composition & method & unit cell \\
\hline
CaIn (Pm-3m, CsCl type) & experiment & a = 3.856 Å \\
Ca10(PO4)6Br2 (apatite) & experiment & a = 9.761 Å, c = 6.739 Å \\
Ni45.3Fe5.3Mn23.8Ga25.6 (polycrystal, cubic austenite, 298 K) & experiment & a = 5.827 Å \\
As4S4 (alacranite (beta, high-temperature form)) & experiment & a = 9.943 Å, b = 9.366 Å, c = 8.908 Å \\